composition, source, standard entropy [cal/(mol K)]
NiSO4(H2O)6 (298 K), experimental, 79.94
K (298 K), experimental, 15.46
B, experimental, 1.4
"Pb3O4 (tetragonal, 298 K)", experimental, 50.66
HgI (298 K), experimental, 28.1
CoCr2O4 (298 K), experimental, 29.1
CuMg2 (298 K), experimental, 22.05
UOBr2 (298 K), experimental, 37.7